CaMgSi2O6 (C2/c, polycrystal, diopside, mineral aggregate, average over orientations, 298 K) by measurement -> thermal conductivity 5 W/(m K)
Er (291 K) by measurement -> thermal conductivity 14 W/(m K)
Ni by measurement -> thermal conductivity 100 W/(m K)
Si3N4 (ceramic, sintered reaction-bonded, fine Si powder, 2 mol% Y2O3 and 5 mol% MgSiN2 additives) by measurement -> thermal conductivity 112 W/(m K)
Ga (along a, 200 K) by measurement -> thermal conductivity 42 W/(m K)
YbB6 (293 K) by measurement -> thermal conductivity 25 W/(m K)
MgO (highest-purity specimen, 300 K) by measurement -> thermal conductivity 48 W/(m K)
Mo (1273 K) by measurement -> thermal conductivity 101 W/(m K)
TaC (Fm-3m, B1) by measurement -> thermal conductivity 19 W/(m K)
Zr (polycrystal, 600 K) by measurement -> thermal conductivity 21 W/(m K)
Er (194 K) by measurement -> thermal conductivity 14 W/(m K)
Cd (polycrystal, 373 K) by measurement -> thermal conductivity 92 W/(m K)